Laboratory data

According to lab measurements, Ni0.943S (P63/mmc, powder, β, NiAs type, quenched from 485 °C) has a unit cell of a = 3.43 Å, c = 5.31 Å.
According to lab measurements, (NH4)2Pb(SO4)2 (rhombohedral) has a unit cell of c = 21.84 Å.
In the laboratory, Na0.85B14.84 (orthorhombic NaB15 type) shows a unit cell of a = 5.85 Å, b = 8.41 Å, c = 10.3 Å.
According to lab measurements, Ca1.097Al21.94O34 (β-Al2O3) has a unit cell of a = 5.59 Å, c = 22.45 Å.
According to lab measurements, Cs3V2Cl9 (P63/mmc, powder, Cs3Cr2Cl9 type) has a unit cell of a = 7.24 Å, c = 17.95 Å.
According to lab measurements, K2HgFe(NO2)6 (J2_1 or related type, cubic) has a unit cell of a = 10.24 Å.
In the laboratory, (PbS)1.13TaS2 (orthorhombic misfit layer, PbS sublattice) shows a unit cell of a = 5.83 Å.
In the laboratory, TlNiSe2 (tetragonal) shows a unit cell of a = 10.2 Å, c = 20.86 Å.
According to lab measurements, Al2O3 (powder, κ) has a unit cell of a = 4.83 Å, b = 8.31 Å, c = 8.94 Å.
According to lab measurements, Ho0.8Zr0.2Al3 (Pm-3m, AuCu3 type) has a unit cell of a = 4.21 Å.
According to lab measurements, SbSI (orthorhombic) has a unit cell of a = 8.58 Å, b = 10.17 Å, c = 4.14 Å.
In the laboratory, Li3Sb (β, cubic, high-temperature phase) shows a unit cell of a = 6.56 Å.